Measured properties

Q: What monoclinic angle β has been measured for NbS2Cl2 (NbS2Cl2 type, monoclinic, F2/m setting, Z = 8)?
A: 96.7 °.

Q: What monoclinic angle β has been measured for Na0.33V2O5 (β, 298 K)?
A: 109.6 °.